formula & method & shear modulus [GPa] \\
\hline
PbS (isotropic-solid value) & experiment & 34.3 \\
Al (Fm-3m, fcc) & experiment & 26.58 \\
Tm2O3 (Ia-3, polycrystal, Mn2O3 type, 96% dense, 293 K) & experiment & 62.91 \\
Th (polycrystal, approximate value, 573 K) & experiment & 26.48 \\
Ni (1073 K) & experiment & 48.44 \\
Mn & experiment & 80 \\
As2S3 (amorphous, glass) & experiment & 6.48 \\
Fe0.9977W0.0023 (minor C, Si, Mn, 0.27% Ni impurities, 298 K) & experiment & 88.26 \\
Ba (Im-3m, bcc) & experiment & 5 \\
Al (Fm-3m, fcc, 99.996 mass% purity) & experiment & 26.2 \\
W (same maximum and minimum over directions) & experiment & 152 \\
Ni (polycrystal, annealed, commercial purity) & experiment & 76 \\
AlN (ceramic) & experiment & 127 \\
ZnO (polycrystal, 298 K) & experiment & 45.6 \\
Au (isotropic-solid value) & experiment & 31 \\
Rb2Si4O9 (amorphous) & experiment & 18.2 \\
Si (film, LPCVD polycrystalline) & experiment & 69 \\
Ni (polycrystal, nanocrystalline electrodeposit, grain size 96 nm, quasi-isotropic) & experiment & 89.52 \\
Ca10(PO4)6(OH)2 (hydroxyapatite, 298 K) & experiment & 45.6 \\
Zn (torsion modulus, rod axis along given direction, in the basal plane) & experiment & 48.74 \\
TmZn (polycrystal average from single-crystal constants, 300 K) & experiment & 38.1 \\
Mg2SiO4 (α (olivine)) & experiment & 82 \\
Ag & experiment & 30.2 \\
Ti (P63/mmc, α, hcp) & experiment & 40 \\
Fe2O3 (hematite, isotropic polycrystalline average) & experiment & 95.2 \\
KPb2Nb5O15 (orthorhombic, Hill average of single-crystal constants, adiabatic, 298 K) & experiment & 44.3 \\
SiO2 (quartz, 298 K) & experiment & 47 \\
Pd (quasi-isotropic, 298 K) & experiment & 46.15 \\
TlBr (Pm-3m, CsCl type, Hill average of single-crystal constants, 298 K) & experiment & 8.96 \\
Fe & experiment & 79.51 \\
Cu (polycrystal, wire softened by heating and quenching) & experiment & 45.45 \\
SiO2 (quartz, AT-cut plate, thickness-shear mode) & experiment & 29.47 \\